As measured, SnO2 (F-doped) is found to have an electron affinity of 4.8 eV. GeTe (2e+20 carriers per cm³, from Al-Al2O3-GeTe junction) was studied experimentally, and its electron affinity equals 4.2 eV. Cu2O (cubic, approximate value) was studied experimentally, and its electron affinity equals 3.1 eV. As measured, Rb3Sb (cubic, p-type photocathode) is found to have an electron affinity of 1.2 eV. As measured, Kr (solid) is found to have an electron affinity of 0.3 eV. BaO (approximate, oxide cathode) was studied experimentally, and its electron affinity equals 0.6 eV. As measured, Cr2O3 is found to have an electron affinity of 3.93 eV. As measured, TiO2 (film, sol-gel, annealed below 150 C, not fully crystalline) is found to have an electron affinity of 3.9 eV.